Reported measurements

Si (donor (0/+), activation enthalpy, p-type, for NiH complex) | experimental | defect level above the valence band 0.49 eV
GaP (Zn-doped p-type host, defect has triplet state, for P antisite with one unidentified atom on a neighbouring P site (PP3Y)) | experimental | defect level above the valence band 1.5 eV
Si (charge state +, for vacancy) | experimental | defect level above the valence band 0.12 eV
Si (bistable, one of two configurations, for Au-Ni pair) | experimental | defect level above the valence band 0.35 eV
Ge (for Au) | experimental | defect level above the valence band 0.16 eV
Si (acceptor, optical ionisation energy, about 1e16 dopants per cm3, for Al, 4.2 K) | experimental | defect level above the valence band 0.067 eV
GaAs (deep donor, O-implanted Be-doped p-type, approximate, for Be-O complex) | experimental | defect level above the valence band 0.59 eV
Ge (acceptor, A- state, for Mn) | experimental | defect level above the valence band 0.16 eV
GaAs (acceptor, for Ni) | experimental | defect level above the valence band 0.21 eV
Si (donor, substitutional, for Ni) | experimental | defect level above the valence band 0.17 eV
GaAs (acceptor (-/0), substitutional on cation site, for Mn) | experimental | defect level above the valence band 0.11 eV
Si (hole emission, two-hole process V++/V0, negative-U, for vacancy) | experimental | defect level above the valence band 0.13 eV
Si (bistable defect, one of two levels, for Au-Cu pair) | experimental | defect level above the valence band 0.42 eV
MnO (acceptor, for Li) | experimental | defect level above the valence band 0.4 eV
Si (donor (0/+), interstitial, for Fe) | experimental | defect level above the valence band 0.38 eV
Ge (acceptor, ionisation energy, for In) | experimental | defect level above the valence band 0.0112 eV